Researchers measured Zn(IO3)2 (II, to phase III, tentative, structure undetermined) and found that its transition pressure is 8.8 GPa. When MgCO3 (R-3c, magnesite, to magnesite-II (C2/m), laser-heated diamond-anvil cell) is measured, the transition pressure is 80 GPa. When S (bco, to beta-Po type) is measured, the transition pressure is 162 GPa. Researchers measured SrS (Fm-3m, NaCl type, to CsCl type) and found that its transition pressure is 18 GPa. When AgNO3 (I-II transition, 330 K) is measured, the transition pressure is 0.8826 GPa. Researchers measured Sn (γ (tI2, Pa type), to δ, bcc W type) and found that its transition pressure is 40 GPa. When Fe2TiO4 (tetragonal, to orthorhombic, approximate) is measured, the transition pressure is 55 GPa. When AlN (P63mc, wurtzite, to rock-salt, on uploading) is measured, the transition pressure is 22.9 GPa. When K (oP8-MnP type (K-IV), to tI4-Sn type (K-V), 298 K) is measured, the transition pressure is 90 GPa. Researchers measured Na2IrO3 (structural transition with abrupt change in angle beta) and found that its transition pressure is 3 GPa. When ZrW2O8 (cubic, to orthorhombic, irreversible) is measured, the transition pressure is 0.21 GPa. When Sn (on increasing pressure, 298 K) is measured, the transition pressure is 9.4 GPa. When PbF2 (Fm-3m, β, fluorite, to α-PbF2 (PbCl2 structure), static compression, 300 K) is measured, the transition pressure is 0.4 GPa. Researchers measured Gd (Fm-3m, cF4-Cu type, to hR24-Pr type, 298 K) and found that its transition pressure is 33 GPa. Researchers measured Si (simple hexagonal, to Cmca, approximate) and found that its transition pressure is 38 GPa. When FeO (Fm-3m, B1, to rhombohedral, approximate) is measured, the transition pressure is 17 GPa. When As (R-3m, A7 rh(2), to simple cubic sc(1), 298 K) is measured, the transition pressure is 25 GPa. When GaAs (F-43m, zincblende, to orthorhombic metallic phase, bulk) is measured, the transition pressure is 17 GPa. When HgAl2Se4 (defect chalcopyrite, to disordered NaCl-type structure) is measured, the transition pressure is 14.7 GPa. When Gd (to hR9) is measured, the transition pressure is 1.5 GPa. Researchers measured Sr (beta-Sn type, to a complex structure) and found that its transition pressure is 35 GPa. When Sb (to Sb-II, 300 K) is measured, the transition pressure is 8.6 GPa. Researchers measured Si (Cmce, Si-VI, to hexagonal closest-packed (Si-VII), 298 K) and found that its transition pressure is 42 GPa. When Fe (Im-3m, α, to ε, onset on increasing pressure, 633 K) is measured, the transition pressure is 8.5 GPa.